[lab-measured] Eu: melting point = 820 °C
[lab-measured] Pt0.552Rh0.448 (Pt-30 wt% Rh alloy): melting point = 1927 °C
[lab-measured] ZnSe (congruent): melting point = 1522 °C
[lab-measured] KSr2Cl5 (incongruent): melting point = 642 °C
[lab-measured] CoI2: melting point = 515 °C
[lab-measured] CsI3 (orthorhombic): melting point = 207.5 °C
[lab-measured] RbPbBi3Se6 (hexagonal): melting point = 695 °C
[lab-measured] Te: melting point = 451 °C
[lab-measured] OsF6 (cubic): melting point = 33 °C
[lab-measured] CaAl12O19 (P63/mmc, magnetoplumbite, incongruent): melting point = 1875 °C
[lab-measured] La2Ni7 (incongruent, peritectic to LaNi5 and liquid): melting point = 995 °C
[lab-measured] GaBr3: melting point = 122.3 °C
[lab-measured] MoF6 (cubic): melting point = 17.4 °C
[lab-measured] Cu2GeSe3 (tetragonal): melting point = 788 °C
[lab-measured] Y (β, bcc): melting point = 1522 °C
[lab-measured] Pb3(GaF6)2: melting point = 626 °C
[lab-measured] TiO2 (P42/mnm, rutile): melting point = 1820 °C
[lab-measured] Cu2GeS3 (diamond type): melting point = 956 °C
[lab-measured] Mg4Al10Si2O23 (sapphirine, monoclinic, incongruent, forms spinel and mullite): melting point = 1482 °C
[lab-measured] Eu: melting point = 828 °C
[lab-measured] ThSi (incongruent, approximate): melting point = 1780 °C
[lab-measured] V (Im-3m, bcc): melting point = 1920 °C
[lab-measured] NbC (face-centred cubic): melting point = 3438 °C
[lab-measured] S4(NH)4: melting point = 145 °C